{"formula": "Cu (hard drawn, 293 K)", "source": "measured", "thermal conductivity [W/(cm K)]": 3.9}
{"formula": "Ca0.19Ba0.81TiO3 (sample density 5.28 g/cm3, 314.2 K)", "source": "measured", "thermal conductivity [W/(cm K)]": 0.033}